Reported measurements

FeAs (westerveldite, 298.15 K) | experimental | formation enthalpy -43.51 kJ/mol
WCl4 (rhombohedral, 298 K) | experimental | formation enthalpy -443.5 kJ/mol
Nb2O5 | experimental | formation enthalpy -1847 kJ/mol
Th(NO3)4(H2O)5 (298 K) | experimental | formation enthalpy -3007.9 kJ/mol
Th3P4 (298 K) | experimental | formation enthalpy -1140.2 kJ/mol
KO2 (298 K) | experimental | formation enthalpy -283 kJ/mol
SrCl2 | experimental | formation enthalpy -828 kJ/mol
SiC (298 K) | experimental | formation enthalpy -71.6 kJ/mol
UO4(H2O)4 (298.15 K) | experimental | formation enthalpy -2384.7 kJ/mol
LiMgAlH6 | experimental | formation enthalpy -186.4 kJ/mol
Sn (gray, cubic, relative to white tin, 298 K) | experimental | formation enthalpy -2.09 kJ/mol
B2O3 (298 K) | experimental | formation enthalpy -1263 kJ/mol